Measurements on Al yield a Poisson's ratio of 0.34.